Experimental results

Experiments find that HNaBeSi3O8 (Pnma, epididymite, shortest, Si(3)-O(9), for Si-O) has a bond length of 1.586 Å.
Experiment gives Mg2SiO4 (Pnma, forsterite, Mg(1)-O(2) bond, for Mg-O, 803 K) a bond length of 2.0724 Å.
Experiments find that Po (α, cP1, for Po-Po, 298 K) has a bond length of 3.366 Å.
Experiments find that KOsF6 (for Os-F) has a bond length of 1.882 Å.
Experiment gives V7S8 (P3221, eliopoulosite, mean of V2 octahedron, natural crystal with minor Ni, Fe, for V-S) a bond length of 2.413 Å.
Experiment gives Cr5O12 (Cr(III), octahedral, for Cr-O) a bond length of 1.97 Å.
Experiment gives S (Pnnm, S12 (orthorhombic), mean over molecule, for S-S, 300 K) a bond length of 2.052 Å.
Experiments find that AlN (four-coordinate structure, for Al-N) has a bond length of 1.9 Å.
Experiment gives KHSeO4 (O coordinated by 2 metals only, for Se-O) a bond length of 1.593 Å.
Experiment gives Yb2O3 (Ia-3, Mn2O3 type, mean distance, six-coordinate metal, for Yb-O) a bond length of 2.22 Å.
Experiments find that UO2 (Fm-3m, fluorite type, for U-O) has a bond length of 2.37 Å.
Experiments find that K2Tc2(SO4)4(H2O)2 (P-1, for Tc-Tc) has a bond length of 2.155 Å.
Experiment gives Au2S (Pn-3m, cuprite type, for Au-S) a bond length of 2.17 Å.
Experiments find that Al2SiO5 (andalusite, mean, tetrahedral Si site, for Si-O) has a bond length of 1.631 Å.
Experiments find that Mg2SiO4 (γ-spinel, average distance, for Mg-O) has a bond length of 2.06 Å.
Experiments find that Dy2(OH)4SO4(H2O)2 (powder, shortest rare earth-hydroxyl oxygen distance, for Dy-O) has a bond length of 2.23 Å.
Experiment gives MnP4O11 (P21/c, mean over six-coordinated Mn sites, for Mn-O) a bond length of 2.2 Å.
Experiment gives P2O5 (Fdd2, R-P2O5 (three-dimensional network), P-O(I), bridging oxygen, for P-O) a bond length of 1.61 Å.
Experiments find that VO (Fm-3m, rock-salt, for V-O) has a bond length of 2.05 Å.
Experiment gives Na0.33V2O5 (β, metal-metal separation, not a direct bond, for V-V) a bond length of 3.07 Å.
Experiments find that CdF2 (Fm-3m, CaF2 structure, for Cd-F) has a bond length of 2.34 Å.
Experiment gives Zn2GeO4 (R-3, willemite type, shortest of four distances, for Ge-O) a bond length of 1.75 Å.
Experiments find that (NH4)2MoOBr5 (bond trans to another halogen, for Mo-Br) has a bond length of 2.55 Å.
Experiment gives AgZnF3 (perovskite, for Zn-F) a bond length of 1.99 Å.
Experiments find that MgI2 (CdX2 type, for Mg-I) has a bond length of 2.918 Å.
Experiments find that La(Fe0.85Al0.15)13 (amorphous, for Fe-Fe) has a bond length of 2.54 Å.
Experiments find that Ni2SiO4 (Fd-3m, spinel, mean of 6 bonds, M site, for Ni-O) has a bond length of 2.06 Å.
Experiments find that SrCl2 (Fm-3m, fluorite, for Sr-Cl) has a bond length of 3.031 Å.
Experiment gives ErH2 (for Er-H) a bond length of 2.22 Å.
Experiments find that HoB6 (Pm-3m, CaB6 type, for Ho-B) has a bond length of 3.014 Å.
Experiment gives LiH3(SeO3)2 (Pc, Li-O(2), for Li-O, 298 K) a bond length of 2.127 Å.
Experiments find that Zn3(PO4)2 (β, grand mean over phosphate tetrahedra, for P-O) has a bond length of 1.53 Å.